SnO2 (P42/mnm, cassiterite, natural crystal, impure, high dislocation density) | experimental | band gap 3.54 eV
AlAs (indirect, approximate) | experimental | band gap 2.17 eV